Reported measurements

Co79Al10W11 (Pm-3m, L1_2, at liquid helium temperature) was studied experimentally, and its elastic constant C44 equals 162 GPa. Si3N4 (amorphous, film, isotropic PECVD film, 497 nm thick, density 2.5 g/cm3) was studied experimentally, and its elastic constant C44 equals 56 GPa. As measured, Mg (hexagonal, adiabatic, 298 K) is found to have an elastic constant C44 of 16.3 GPa. Zn (P63/mmc, hcp, 295 K) was studied experimentally, and its elastic constant C44 equals 38.79 GPa. Ge (Fd-3m, diamond) was studied experimentally, and its elastic constant C44 equals 68.16 GPa. As measured, ZrSiO4 (I41/amd, zircon) is found to have an elastic constant C44 of 113.3 GPa. As measured, Mg2SiO4 (forsterite, adiabatic, 298 K) is found to have an elastic constant C44 of 67 GPa. As measured, Cr (Im-3m, bcc, 300 K) is found to have an elastic constant C44 of 100.7 GPa. Mg1.8Fe0.2SiO4 (olivine, 1500 K) was studied experimentally, and its elastic constant C44 equals 48.57 GPa. As measured, MgO (300 K) is found to have an elastic constant C44 of 157.1 GPa. Au (fcc) was studied experimentally, and its elastic constant C44 equals 43.6 GPa. Nb0.755Sn0.245 (300 K) was studied experimentally, and its elastic constant C44 equals 39.57 GPa.